Laboratory data

composition, source, Debye temperature [K]
"Cu (from T^3 law at very low T, calorimetric)", measured, 338
"Ti0.615V0.385 (Im-3m, β (bcc), from VRH-averaged elastic constants, elastic)", measured, 340
Re (from measurements near half the Debye temperature), measured, 300
Ru, measured, 580